Laboratory data

Experiment gives Mg3Al2Si3O12 (Ia-3d, garnet, eight-fold site, shorter set of four, for Mg-O) a bond length of 2.197 Å.
Experiment gives CaAl2Si2O7(OH)2(H2O) (lawsonite, mean over the six bonds of the octahedral site, for Al-O) a bond length of 1.913 Å.
Experiment gives CdS (P63mc, wurtzite, single bond along c, for Cd-S, along c) a bond length of 2.52 Å.
Experiments find that Cd3(AsO4)2 (P21/c, graftonite structure, shortest Cd-O at Cd(1) site, for Cd-O) has a bond length of 2.192 Å.